[lab-measured] Mg2SiO4 (forsterite, anhydrous, gas exchange, for O): activation energy of diffusion = 70 kcal/mol
[lab-measured] Co0.211Ni0.789 (polycrystal, contains 0.1-0.2% Mg, for Ni, 1433 to 1683 K): activation energy of diffusion = 62.6 kcal/mol
[lab-measured] Zr (β, chemical diffusion, for C, 1173 to 1533 K): activation energy of diffusion = 26.7 kcal/mol
[lab-measured] Ni (for Cu, 1073 to 1323 K): activation energy of diffusion = 61 kcal/mol
[lab-measured] Cu (infinite dilution, for Fe): activation energy of diffusion = 51.8 kcal/mol
[lab-measured] Cu (self-diffusion, average of experimental values, for Cu): activation energy of diffusion = 47 kcal/mol
[lab-measured] Fe (polycrystal, α, paramagnetic, for Mn, 1073 to 1173 K): activation energy of diffusion = 52.5 kcal/mol
[lab-measured] Mo (polycrystal, for C, 1373 to 1473 K): activation energy of diffusion = 34.2 kcal/mol
[lab-measured] Cu (for Cd): activation energy of diffusion = 45.7 kcal/mol
[lab-measured] Ag (for S, 873 to 1173 K): activation energy of diffusion = 40 kcal/mol
[lab-measured] Fe0.951Mn0.049 (polycrystal, for Mn, 983 to 1573 K): activation energy of diffusion = 54.8 kcal/mol
[lab-measured] Fe (polycrystal, γ, for V, 1393 to 1653 K): activation energy of diffusion = 63.1 kcal/mol
[lab-measured] Cd (P63/mmc, hcp, for Cd, in the basal plane): activation energy of diffusion = 19.1 kcal/mol
[lab-measured] Fe0.2Ni0.8 (polycrystal, for Ni, 1286 to 1508 K): activation energy of diffusion = 68.4 kcal/mol
[lab-measured] Au (polycrystal, for Au, 993 to 1273 K): activation energy of diffusion = 42.9 kcal/mol
[lab-measured] UO2 (polycrystal, for Pa, 1473 to 1773 K): activation energy of diffusion = 107.6 kcal/mol
[lab-measured] Fe (α and δ, Fe with 0.1% Al, for O): activation energy of diffusion = 23.4 kcal/mol
[lab-measured] UO2 (polycrystal, for Am, 1473 to 1773 K): activation energy of diffusion = 92 kcal/mol
[lab-measured] Zr (Im-3m, polycrystal, β, for U, 1173 to 1338 K): activation energy of diffusion = 30.5 kcal/mol
[lab-measured] K (polycrystal, for Na, 273 to 335 K): activation energy of diffusion = 7.45 kcal/mol
[lab-measured] U (polycrystal, beta, for U, 963 to 1023 K): activation energy of diffusion = 44.2 kcal/mol
[lab-measured] Nb (for C): activation energy of diffusion = 32 kcal/mol
[lab-measured] Ni0.87Cu0.13 (for Ni, 1327 to 1633 K): activation energy of diffusion = 74.9 kcal/mol
[lab-measured] Ti0.8V0.2 (polycrystal, for U, 1173 to 1673 K): activation energy of diffusion = 39.3 kcal/mol
[lab-measured] Cu0.714Ni0.286 (polycrystal, for Zn, 1143 to 1353 K): activation energy of diffusion = 54.1 kcal/mol
[lab-measured] Fe (Im-3m, α, for Co, 956 to 999 K): activation energy of diffusion = 62.2 kcal/mol
[lab-measured] Mo0.5W0.5 (polycrystal, for Mo, 1973 to 2773 K): activation energy of diffusion = 88 kcal/mol
[lab-measured] CaSiO3 (β, preliminary, approximate data, for Ca): activation energy of diffusion = 78 kcal/mol
[lab-measured] Nb0.8Ti0.2 (interdiffusion, from smoothed plot against composition, for Nb, 1273 to 1863 K): activation energy of diffusion = 63 kcal/mol
[lab-measured] Mg (for Sb, in the basal plane, 781 to 896 K): activation energy of diffusion = 33 kcal/mol
[lab-measured] Pd0.75Cu0.25 (for T): activation energy of diffusion = 5.6 kcal/mol
[lab-measured] CuZn (β, ordered, 45.65-48.1 at.% Zn, curved Arrhenius plot, linear approximation, for Cu, 537 to 653 K): activation energy of diffusion = 36.02 kcal/mol